Reported measurements

In the laboratory, AlN (hexagonal) shows a unit cell of a = 3.11 Å, c = 4.98 Å.

In the laboratory, Ca0.548Sr0.452C2O4(H2O)2 (I4/m, powder, weddellite) shows a unit cell of a = 12.59 Å, c = 7.46 Å.

In the laboratory, In3AsSe3 (cubic) shows a unit cell of a = 5.79 Å.

According to lab measurements, NdMnTiO5 (HoMn2O5 type) has a unit cell of a = 7.55 Å, b = 8.69 Å, c = 5.82 Å.

According to lab measurements, U2Co3Si (P63/mmc, MgZn2 type) has a unit cell of a = 5.14 Å, c = 7.58 Å.

According to lab measurements, HPbBi(VO4)2(H2O)2 (I4122, pottsite) has a unit cell of a = 11.08 Å, c = 12.63 Å.

In the laboratory, CdSnAs2 (I-42d, chalcopyrite) shows a unit cell of a = 6.08 Å, c = 11.92 Å.

In the laboratory, Bi3GaSb2O11 (Pn-3) shows a unit cell of a = 9.49 Å.

In the laboratory, CaSiO3 (pseudowollastonite (triclinic), 298 K) shows a unit cell of a = 6.9 Å, b = 11.78 Å, c = 19.65 Å.

According to lab measurements, Cu8SiSe6 (orthorhombic) has a unit cell of a = 7.28 Å.

According to lab measurements, Sn24P19.3I8 (Pm-3n, type I clathrate) has a unit cell of a = 10.95 Å.

In the laboratory, Ag3.2Hg2.4SiSe6 (cubic, δ-phase) shows a unit cell of a = 10.71 Å.

According to lab measurements, EuAlF5 (P4, BaFeF5 type) has a unit cell of a = 14.12 Å, c = 14.37 Å.

In the laboratory, Pb2MgWO6 shows a unit cell of a = 22.69 Å, b = 22.74 Å, c = 15.87 Å.

In the laboratory, ErMnO3 (P63cm, hexagonal) shows a unit cell of a = 6.12 Å, c = 11.41 Å.

In the laboratory, Fe(OH)(SO4)(H2O)2 (butlerite) shows a unit cell of a = 6.5 Å, b = 7.37 Å, c = 5.84 Å.

According to lab measurements, CuSe3I (rhombohedral, hexagonal cell) has a unit cell of a = 14.08 Å, c = 14.19 Å.

According to lab measurements, WP2 (MoP2 type) has a unit cell of a = 3.17 Å, b = 11.16 Å, c = 4.97 Å.

In the laboratory, TiCu3 (TiCu3 type, orthorhombic) shows a unit cell of a = 5.15 Å.

According to lab measurements, Ba(In0.67U0.33)O3 ((NH4)3FeF6 type) has a unit cell of a = 8.51 Å.

In the laboratory, KCuF3 (powder, tetragonal distorted perovskite, smaller tetragonal cell, 298 K) shows a unit cell of a = 4.14 Å, c = 3.92 Å.

According to lab measurements, LuFe10.5Si1.5 (I4/mmm, ThMn12 type) has a unit cell of a = 8.37 Å, c = 4.75 Å.

In the laboratory, Nb3Pt (Pm-3n, polycrystal, W3O type (cP8)) shows a unit cell of a = 5.16 Å.

According to lab measurements, LaSF (P4/nmm, PbClF type) has a unit cell of a = 4.02 Å, c = 6.99 Å.